Reported measurements

composition & method & heat of fusion [kcal/mol] \\
\hline
Rb (body-centered cubic) & experiment & 0.56 \\